[experimental] MoB2 (P6/mmm, C32, hexagonal, calculated from the unit cell): density = 7.78 g/cm³
[experimental] PbO (Pbcm, massicot, X-ray density): density = 9.642 g/cm³
[experimental] Sr6Al2Sb6 (orthorhombic, directly measured density): density = 4.68 g/cm³
[experimental] K2FeCl4(H2O)2 (monoclinic, artificial salt, specific gravity): density = 2.162 g/cm³